Measured properties

Q: What activation energy of diffusion has been measured for Fe2O3 (high-temperature linear region, approximate value, for Rn)?
A: 1.7129 eV.

Q: What activation energy of diffusion has been measured for Nb (for N)?
A: 1.5134 eV.

Q: What activation energy of diffusion has been measured for InAs (for Mg)?
A: 1.17 eV.

Task: give the experimental result for TaSi2 (for P, 933 to 1183 K).
Answer: activation energy of diffusion 0.61 eV

Task: give the experimental result for BaF2 (Fm-3m, fluorite, for Ba).
Answer: activation energy of diffusion 3.8 eV

Q: What activation energy of diffusion has been measured for KCl (above 400 C, neutron irradiated, for Ar)?
A: 0.38 eV.

Q: What activation energy of diffusion has been measured for Fe (α, bcc, for Co)?
A: 2.4 eV.

Task: give the experimental result for GaAs (for Se, 1298 to 1473 K).
Answer: activation energy of diffusion 4.2 eV

Q: What activation energy of diffusion has been measured for Pt (for Pt)?
A: 2.9 eV.

Q: What activation energy of diffusion has been measured for Fe (bcc, measured in Fe-1 wt% Be alloy, for Be)?
A: 2.2593 eV.

Task: give the experimental result for SiC (approximate value, for C).
Answer: activation energy of diffusion 7 eV

Task: give the experimental result for Fe (dilute, for Ni, 1184 to 1665 K).
Answer: activation energy of diffusion 2.9528 eV

Task: give the experimental result for CdTe (effective, at maximum Cd pressure, for Sn, 1020 to 1190 K).
Answer: activation energy of diffusion 0.38 eV

Task: give the experimental result for Ni(OH)2 (for Ni, 298 to 368 K).
Answer: activation energy of diffusion 0.61144 eV

Q: What activation energy of diffusion has been measured for KCl (for Cl, 833 to 1023 K)?
A: 2.12 eV.

Q: What activation energy of diffusion has been measured for Si (intrinsic, for In)?
A: 3.9 eV.